Experimental results

| compound | resistivity [μΩ cm], experimental |
|---|---|
| Pb (ideal, residual resistivity subtracted, 273 K) | 19.3 |
| Zn (150 K) | 2.63 |
| Ba (electrical conductivity, 293 K) | 36 |
| SrFeO3 (cubic perovskite, 298 K) | 1000 |
| Ni0.76Al0.24 (800 K) | 76.52 |
| Au (Fm-3m, fcc, electrical conductivity, 300 K) | 2.2 |
| Na (electrical conductivity, 273 K) | 4.42 |
| Ti (P63/mmc, hexagonal, bulk) | 39 |
| WO2 (rutile or MoO2 type, 300 K) | 3000 |
| Pb (polycrystal, 273.2 K) | 19.2 |
| Cu | 1.723 |
| Na (293 K) | 4.5 |
| Er | 85.5 |
| Al (film, metallized layer, less dense than bulk) | 3.9 |
| Fe0.879Si0.121 (polycrystal, 6.5 wt% Si, rapidly quenched ribbon, annealed at 1100 C) | 90 |
| Na (ideal pure strain-free limit, residual resistivity subtracted, 273 K) | 4.27 |
| Ni (fcc) | 6.99 |
| W (bcc, 3000 K) | 90.4 |
| Bi (conductivity, direction of highest conductivity, 300 K) | 102 |
| VAl3 | 71 |
| Pd (273 K) | 9.77 |
| TiC0.59 (298 K) | 174 |
| Ni (commercially pure metal, 293 K) | 6.9 |
| Sb (293 K) | 37 |